BaTiO3 (ceramic, poled along 3) | experimental | piezoelectric coefficient e15 11.4 C/m²